What is the gap of Th3Al2? It has none, as it is a metal. Co3Th7 is a metal (Eg = 0 eV). RhSi3Th is a metallic conductor, and has no gap. What is the gap of ThIr? It has none, as it is a metal. Th2C3 has a gap of 0 eV. It is a metal. Pb3Th is a metallic conductor, and has no gap.